Experimental results

FeSiO3 (Pbca, orthopyroxene) was studied experimentally, and its Néel temperature equals 37 K.